## CoCrO4
Measured results
Néel temperature: 14 K

## Fe1.5SiO4 (laihunite, approximate; ordering of ferric M2 sheets, M1 iron orders lower)
Measured results
Néel temperature: 160 K

## EuFe2As2 (Fe sublattice ordering, approximate, for Fe)
Measured results
Néel temperature: 190 K

## SmH2
Measured results
Néel temperature: 13 K

## CrCl2 (heat capacity maximum)
Measured results
Néel temperature: 16 K

## DyRhIn5
Measured results
Néel temperature: 28 K

## (NH4)2MnF5 (three-dimensional ordering of chain compound)
Measured results
Néel temperature: 7.5 K

## YBa2Cu3O6.0 (plane Cu2 ordering)
Measured results
Néel temperature: 420 K

## Ho (approximate; paramagnetic to antiferromagnetic on cooling)
Measured results
Néel temperature: 132 K

## MnIn0.8Cr1.2S4
Measured results
Néel temperature: 16 K

## UIr2Ge2 (Pmmm, low-temperature, Pmmm)
Measured results
Néel temperature: 33 K

## BaFe2As2
Measured results
Néel temperature: 141 K

## CeCu2In (Fm-3m, L2_1 Heusler, upper of two antiferromagnetic transitions)
Measured results
Néel temperature: 1.6 K

## NiO (cubic (fcc))
Measured results
Néel temperature: 525 K

## SmNiO3 (perovskite, bulk)
Measured results
Néel temperature: 220 K

## NiAs2O6 (approximate)
Measured results
Néel temperature: 30 K

## Eu3O4 (metamagnetic)
Measured results
Néel temperature: 6.1 K

## Fe8O8(OH)6SO4 (schwertmannite, poorly crystalline, hydrated, variable sulfate)
Measured results
Néel temperature: 75 K

## DyFeO3 (perovskite, second, low-temperature transition (Dy ordering))
Measured results
Néel temperature: 3.5 K

## PrBa2Cu2.76Ga0.24O6.9 (Pr sublattice ordering)
Measured results
Néel temperature: 10 K

## DyIr2Si2 (I)
Measured results
Néel temperature: 40 K

## NpCu2Ge2 (I4/mmm, ThCr2Si2 type)
Measured results
Néel temperature: 34 K

## K2FeF4
Measured results
Néel temperature: 67 K

## PuRh3 (Pm-3m, AuCu3 type)
Measured results
Néel temperature: 6.2 K